Copper magnesium tin sulfide has a 1.6 eV bandgap.

Stannous sulfide (SnS) possesses a bandgap of 1.08 eV.